CaF2 (Fm-3m, fluorite) was studied experimentally, and its Vickers hardness equals 1.9 GPa.
As measured, Zr0.9Y0.2O2.1 (ceramic, 10 mol% yttria-stabilised zirconia, 298 K) is found to have a Vickers hardness of 14.1 GPa.
As measured, MoSi2 (polycrystal, as-received, load 1000 mN) is found to have a Vickers hardness of 11.27 GPa.